{"formula": "Ni (film, at 397 nm)", "source": "experimental", "refractive index": 1.7}
{"formula": "MoSe2 (P63/mmc, 2H, long-wavelength limit, n-type, in the basal plane, 77 K)", "source": "experimental", "refractive index": 4.2}